compound, source, unit cell
Np2S5 (tetragonal), experimental, "a = 7.4 Å, c = 9.84 Å"
LiZnAs (fluorite), experimental, a = 5.924 Å
"CaTiO3 (I4/mcm, tetragonal I4/mcm, high-temperature phase, above 1498 K transition)", experimental, "a = 5.498 Å, c = 7.783 Å"
"LiFePO4 (powder, olivine, regenerated, 0.0867% Al impurity)", experimental, "a = 10.329 Å, b = 6.007 Å, c = 4.692 Å"
Fe5C2 (monoclinic), experimental, "a = 11.563 Å, b = 4.573 Å, c = 5.058 Å"
"Y2Ru2O7 (Fd-3m, powder, pyrochlore)", experimental, a = 10.143 Å
"CdAl2Te4 (defect chalcopyrite or defect stannite, 298 K)", experimental, "a = 5.99 Å, c = 12.1 Å"
"MnS2 (Pa-3, pyrite, natural hauerite, 298 K)", experimental, a = 6.102 Å
"Ni24.25Co24.25Fe24.25Cr24.25Pd3 (Fm-3m, fcc, 298 K)", experimental, a = 3.586 Å
SmO (fcc monoxide), experimental, a = 4.943 Å
"ErCoAl (P63/mmc, MgZn2 type)", experimental, "a = 5.305 Å, c = 8.469 Å"
Cu2MnGeSe4 (orthorhombic), experimental, b = 6.865 Å
"LaH0.91Te (powder, tetragonal, preliminary cell)", experimental, "a = 4.5 Å, c = 9.15 Å"
NdTe3 (NdTe3 type), experimental, b = 25.8 Å
"TiN (Fm-3m, NaCl type)", experimental, a = 4.235 Å
GdBa2Cu3O7 (orthorhombic 1-2-3), experimental, "a = 3.84 Å, b = 3.899 Å, c = 11.703 Å"
(S5N5)4As8Cl28(S4N4)2 (P-421c), experimental, "a = 15.966 Å, c = 15.201 Å"
"Tl0.5TaSe2 (powder, possible hexagonal cell)", experimental, "a = 3.46 Å, c = 8.36 Å"
"Cu4Sn7S16 (polycrystal, rhombohedral, mechanically alloyed, spark plasma sintered at 700 C)", experimental, "a = 7.373 Å, c = 36.026 Å"
"Li4B2O5 (α, 153 K)", experimental, "a = 10.15 Å, b = 4.737 Å, c = 17.588 Å"
"CoRh2Se4 (monoclinic, 298 K)", experimental, "a = 6.269 Å, b = 3.644 Å"
Y2Ba4Cu7O15 (orthorhombic), experimental, "a = 3.85 Å, c = 50.3 Å"
"NaNbO3 (perovskite, cubic or pseudocubic cell)", experimental, a = 3.9 Å
"NaMnBi (P4/nmm, powder)", experimental, "a = 4.571 Å, c = 7.743 Å"
"Li0.525Al0.475 (Fd-3m, B32 (NaTl type))", experimental, a = 6.383 Å
CeP5O14 (monoclinic I), experimental, "a = 8.797 Å, b = 9.074 Å, c = 13.124 Å"
Th2GeSe5 (tetragonal), experimental, "a = 7.497 Å, c = 13.63 Å"
"Nb0.8Tc0.2 (Im-3m, bcc)", experimental, a = 3.244 Å
Ni0.57Si0.43 (θ (hexagonal)), experimental, "a = 3.802 Å, c = 4.863 Å"
Cr3B4 (D7_b (Ta3B4 type)), experimental, "a = 3 Å, b = 13.018 Å, c = 2.952 Å"
"La0.7Sr0.3CoO3 (powder, rhombohedral perovskite, hexagonal axes, oxygen content 3-delta)", experimental, "a = 5.433 Å, c = 13.28 Å"
"CrNb3S6 (P6322, polycrystal)", experimental, c = 12.076 Å